Reported measurements

Measurements on Cu (Fm-3m, fcc, 300 K) yield a Young's modulus of 129 GPa.

Measurements on Cu (polycrystal, approximate) yield a Young's modulus of 122 GPa.

Measurements on NbC yield a Young's modulus of 550 GPa.

Measurements on Mg (polycrystal, extruded, melt deposited, >99.9% purity, 0.05% porosity) yield a Young's modulus of 43 GPa.

By experiment, one obtains for Fe (soft iron) a Young's modulus of 212 GPa.

By experiment, one obtains for Tl (P63/mmc, hcp, 298 K) a Young's modulus of 7.6 GPa.

Measurements on Nb (Im-3m, polycrystal, bcc, machined rod, 0.35 wt% Ta, 773 K) yield a Young's modulus of 98 GPa.

Measurements on Au (along [100]) yield a Young's modulus of 41 GPa.

Measurements on Al (polycrystal, 99.5% purity, cold-rolled sheet, 296 K) yield a Young's modulus of 70 GPa.

By experiment, one obtains for Cu (approximate) a Young's modulus of 120 GPa.

By experiment, one obtains for Cu9Al4 (γ) a Young's modulus of 187 GPa.

By experiment, one obtains for V (annealed, 293 K) a Young's modulus of 131 GPa.